Laboratory data

In the laboratory, FeCl2 shows a heat of fusion of 43 kJ/mol.

In the laboratory, Ba(OH)2(H2O)8 shows a heat of fusion of 94.98 kJ/mol.

In the laboratory, CSe2 shows a heat of fusion of 6.36 kJ/mol.

In the laboratory, UO2 (Fm-3m, fluorite) shows a heat of fusion of 66.95 kJ/mol.

According to lab measurements, RbReO4 has a heat of fusion of 21.8 kJ/mol.

According to lab measurements, Rb2Si2O5 has a heat of fusion of 54.39 kJ/mol.

According to lab measurements, K2S has a heat of fusion of 16.15 kJ/mol.

In the laboratory, Mn (δ) shows a heat of fusion of 12.909 kJ/mol.

According to lab measurements, P4S7 has a heat of fusion of 36.6 kJ/mol.

In the laboratory, NaAlSi3O8 (albite, 1391 K) shows a heat of fusion of 64.3 kJ/mol.

According to lab measurements, AsF5 has a heat of fusion of 11.3 kJ/mol.

In the laboratory, Al (fcc) shows a heat of fusion of 10.45 kJ/mol.

In the laboratory, MgF2 shows a heat of fusion of 58.7 kJ/mol.

According to lab measurements, NaOH has a heat of fusion of 5.8 kJ/mol.

According to lab measurements, Ca (Im-3m, beta, bcc) has a heat of fusion of 8.54 kJ/mol.

According to lab measurements, SeO2 (average of three determinations, uncertainty 5 kJ/mol) has a heat of fusion of 22 kJ/mol.

According to lab measurements, NaFeO2 (tetragonal) has a heat of fusion of 49.2 kJ/mol.

In the laboratory, Si (cubic) shows a heat of fusion of 50.55 kJ/mol.

According to lab measurements, NdBr3 has a heat of fusion of 45.3 kJ/mol.

According to lab measurements, KI has a heat of fusion of 24.07 kJ/mol.

According to lab measurements, Co (cubic) has a heat of fusion of 16.19 kJ/mol.

In the laboratory, NaI (cubic) shows a heat of fusion of 21.76 kJ/mol.

In the laboratory, CaI2 shows a heat of fusion of 42 kJ/mol.

In the laboratory, Pb2SiO4 shows a heat of fusion of 51.05 kJ/mol.